Experiments find that GdCoAsO (P4/nmm, polycrystal, approximate; coincides with Co ferromagnetic ordering, at 1 kOe) has a Néel temperature of 75 K. Experiment gives BiFeO3 (R3c, approximate, bulk) a Néel temperature of 640 K.